- Al2O3 (ceramic, 99.5% alumina): breakdown field (measured) 0.1 MV/cm
- BeO (ceramic, 99% pure): breakdown field (measured) 0.138 MV/cm
- BeO (ceramic, 99.5% pure): breakdown field (measured) 0.095 MV/cm
- BeO (ceramic, 99.6% purity): breakdown field (measured) 0.1 MV/cm